Mg₃Pb₃TeP₂O₁₄ is known to have an energy gap of around 4.96 eV.

MgTiO₃ is a wide-gap material. Its energy gap is about 3.7 eV.